Measured properties

Q: What heat capacity has been measured for HgCl2 (from polynomial fit to data, 298.15 K)?
A: 73.908 J/(mol K).

Task: give the experimental result for CaS (Fm-3m, oldhamite, 298 K).
Answer: heat capacity 47.442 J/(mol K)

Task: give the experimental result for SiO2 (α-cristobalite, 298.15 K).
Answer: heat capacity 44.94 J/(mol K)

Task: give the experimental result for BaTiO3 (298 K).
Answer: heat capacity 102.5 J/(mol K)

Q: What heat capacity has been measured for BeO (298 K)?
A: 25.6 J/(mol K).

Task: give the experimental result for Mo (mean over the range, 273 to 373 K).
Answer: heat capacity 24.9 J/(mol K)

Q: What heat capacity has been measured for MgTiO3 (298 K)?
A: 91.5 J/(mol K).

Task: give the experimental result for Ti (labelled c_v in source, 293 K).
Answer: heat capacity 25 J/(mol K)

Task: give the experimental result for MgCl2(H2O)1 (298.2 K).
Answer: heat capacity 114.9 J/(mol K)

Q: What heat capacity has been measured for Cu (polycrystal, electrolytic tough pitch, 99.94% Cu, 0.04% O, 293 K)?
A: 24.5 J/(mol K).

Q: What heat capacity has been measured for Os (mean over range, 273 to 373 K)?
A: 24.8 J/(mol K).

Task: give the experimental result for KF (298 K).
Answer: heat capacity 49 J/(mol K)

Q: What heat capacity has been measured for Hg2Cl2 (298.15 K)?
A: 101 J/(mol K).

Q: What heat capacity has been measured for SrCl2 (298 K)?
A: 79.19 J/(mol K).

Q: What heat capacity has been measured for Si (mean over 0-100 °C, 273 to 373 K)?
A: 19.1 J/(mol K).

Q: What heat capacity has been measured for ZrN (corrected for impurities, 296.7 K)?
A: 40.22 J/(mol K).